Measured properties

Task: give the experimental result for Ag2HgI4 (third transition under pressure, from a high-pressure phase).
Answer: transition pressure 44 kbar

Task: give the experimental result for RbCl (Fm-3m, NaCl type, to CsCl structure).
Answer: transition pressure 4.9 kbar

Task: give the experimental result for GaAs (on increasing pressure).
Answer: transition pressure 193 kbar

Q: What transition pressure has been measured for Bi (III, to Bi V, centre of hysteresis)?
A: 76 kbar.

Q: What transition pressure has been measured for CuI (volume ratio drops 0.996 to 0.930)?
A: 14.1 kbar.

Q: What transition pressure has been measured for GaAs (F-43m, zincblende, to orthorhombic distortion of NaCl structure (GaAs II), beginning of transition)?
A: 172 kbar.

Q: What transition pressure has been measured for Ba (298 K)?
A: 55.5 kbar.

Task: give the experimental result for RbBr (Fm-3m, NaCl type, to CsCl type, 293 K).
Answer: transition pressure 5 kbar

Q: What transition pressure has been measured for Am (to low-symmetry phase, not the first transition under pressure)?
A: 111 kbar.

Task: give the experimental result for KB5O8(H2O)4 (first transition, volume ratio drops 0.979 to 0.934).
Answer: transition pressure 3.5 kbar

Q: What transition pressure has been measured for SmS (black semiconducting, to metallic phase, valence transition, increasing pressure)?
A: 6.5 kbar.

Q: What transition pressure has been measured for BaS (Fm-3m, rock salt, to CsCl structure, 298 K)?
A: 65 kbar.

Q: What transition pressure has been measured for InAs (Fm-3m, rock salt, to β-tin structure)?
A: 170 kbar.

Q: What transition pressure has been measured for NaNO2 (Imm2, 312 K)?
A: 10 kbar.

Task: give the experimental result for Ce (γ fcc, to α fcc (isostructural), 298 K).
Answer: transition pressure 8 kbar

Task: give the experimental result for BaFeSi4O10 (P4/ncc, gillespite, high form, to tilted low-symmetry form, 296 K).
Answer: transition pressure 12 kbar